Take the band gap of Mn15Si26 to be around 0.7 eV.

For Ag8SiSe6, Eg = 0.97 eV.